formula, source, Debye temperature [K]
Fe (from measurements near half the Debye temperature), experimental, 460
Be (elastic), experimental, 1376
"Nb (from heat capacity near T = half theta, calorimetric)", experimental, 265
"Pu0.95Al0.05 (Fm-3m, δ, elastic)", experimental, 132